Measured properties

LuNb6Cl18 (mean, inner Cl ligand, for Nb-Cl) by measurement -> bond length 2.432 Å
Nd2S3 (I-43d, Th3P4 type, for Nd-S) by measurement -> bond length 2.942 Å